Measured properties

When Zn (at solidus, along solidification direction, 693 K) is measured, the thermal conductivity is 108 W/(m K). When CeFe4Sb12 (polycrystal, skutterudite, rounded value) is measured, the thermal conductivity is 1 W/(m K). Researchers measured Te (in the basal plane, 173.2 K) and found that its thermal conductivity is 2.9 W/(m K). When ZrO2 (ceramic, rough guide value, 673 K) is measured, the thermal conductivity is 2 W/(m K). Researchers measured Zr (highest-purity specimen, 300 K) and found that its thermal conductivity is 23 W/(m K). When Gd (hexagonal, 293 K) is measured, the thermal conductivity is 9 W/(m K). When Al2O3 (ceramic, 99% alumina, 298 K) is measured, the thermal conductivity is 35 W/(m K). When (Sm0.5Gd0.5)2(Ti0.33Hf0.33Zr0.33)2O7 is measured, the thermal conductivity is 1.47 W/(m K). Researchers measured SiO2 (amorphous, quartz glass) and found that its thermal conductivity is 1.7 W/(m K). Researchers measured Al2O3 (sapphire, along c, 298 K) and found that its thermal conductivity is 40 W/(m K). When Cu (500 K) is measured, the thermal conductivity is 386 W/(m K). Researchers measured YBa2Cu3O7 (melt-textured, along c, 110 K) and found that its thermal conductivity is 3 W/(m K). When B4C (293 K) is measured, the thermal conductivity is 46 W/(m K). Researchers measured CaO (ceramic, sintered, 0% porosity, 400 K) and found that its thermal conductivity is 15 W/(m K). When Be (80 K) is measured, the thermal conductivity is 1693 W/(m K). When Pb0.96Cd0.04Se (polycrystal, total, n-type, 1% Sb doped, 300 K) is measured, the thermal conductivity is 2.08 W/(m K). When SiC (substrate material, 373 K) is measured, the thermal conductivity is 310 W/(m K). When Bi2Te3 (lattice part, approximate) is measured, the thermal conductivity is 1.6 W/(m K). When W (900 K) is measured, the thermal conductivity is 120.2 W/(m K). Researchers measured Fe (Im-3m, α (bcc), 293 K) and found that its thermal conductivity is 80.3 W/(m K). When Ba8Ga16Ge30 (Pm-3n, type-I clathrate, 298 K) is measured, the thermal conductivity is 1.6 W/(m K). When Sr (from fitted correlation, 200 K) is measured, the thermal conductivity is 40.451 W/(m K). Researchers measured AlN (ceramic, 2% Y2O3 + 3% CaF2 sintering aid, sintered 5 GPa 1600 C) and found that its thermal conductivity is 140.5 W/(m K). Researchers measured NaNO3 (solid phase) and found that its thermal conductivity is 0.6 W/(m K).